Laboratory data

formula & method & superconducting temperature [K] \\
\hline
LaSn3 (Pm-3m, AuCu3 type) & experiment & 6.55 \\
Ba2Y0.5Sc0.5Cu3O7 (orthorhombic 1-2-3 perovskite, transition midpoint; oxygen content printed as 6+x, O7 nominal) & experiment & 90 \\
Ga (zero field) & experiment & 1.09 \\
YBa2Cu3O6.5 (approximate, probable intergrowth of O7 and O6 phases) & experiment & 45 \\
La1.85Sr0.15CuO4 (ceramic, ~95% dense, single phase) & experiment & 35 \\
Ti0.76Nb0.22Al0.02 (polycrystal, wire cold-worked from as-cast alloy) & experiment & 7.5 \\
YBa2Cu3O7 (orthorhombic, oxygen content 7-x) & experiment & 93 \\
Bi1.8Sr1.8Ca1.2Cu2.2O8 (polycrystal, zero resistance, approximate, float-zone fiber) & experiment & 85 \\